Values from experiment

When BaTiO3 (tetragonal, constant stress, engineered domains, domain size 60 um, along [111], 298 K) is measured, the static permittivity is 1959. When PbS (Fm-3m, galena, from infrared, 77 K) is measured, the static permittivity is 190.